- KH2PO4: spontaneous polarisation (experimental) 5 μC/cm²
- Cd2Nb2O7 (ceramic, 100 K): spontaneous polarisation (experimental) 1.8 μC/cm²
- Gd0.7Tb0.3MnO3 (approximate, low-temperature spin-spiral phase, along a): spontaneous polarisation (experimental) 0.03 μC/cm²
- AgNa(NO2)2 (310 K): spontaneous polarisation (experimental) 1.5 μC/cm²
- BiFeO3 (perovskite, approximate): spontaneous polarisation (experimental) 100 μC/cm²
- PbTa2O6 (orthorhombic ferroelectric, 298 K): spontaneous polarisation (experimental) 10 μC/cm²
- KH2PO4 (saturation value, 96 K): spontaneous polarisation (experimental) 4.75 μC/cm²
- HBr (solid, 83 K): spontaneous polarisation (experimental) 0.4 μC/cm²